Laboratory data

Experiments find that Fe (ε, adiabatic, high-pressure phase, zero-pressure value, 300 K) has a bulk modulus of 195 GPa.
Experiments find that I has a bulk modulus of 14.5 GPa.